composition, source, bond length [Å]
"Zn2P2O7 (α, terminal O, averaged over three anions, for P-O)", experimental, 1.5